Some typical values of the band gap are 5.96 eV for BN (hexagonal) and 0.28 eV for YMoB4.